Values from experiment

compound & method & diffusion prefactor D0 [cm²/s] \\
\hline
Ni0.948Cr0.052 (for C, 773 to 1073 K) & experiment & 0.5 \\